Some typical values of the bandgap are 0.43 eV for Th₃P₄ and 0 eV for Ir₃Th₇.